Os2Y
Energy gap: 0 eV

Os2Nb
Energy gap: 0 eV

AlOs
Energy gap: 0 eV

osmium diphosphide
Energy gap: 1.2 eV

OsAsS
Energy gap: 1.3 eV

osmium monosilicide
Energy gap: 0.34 eV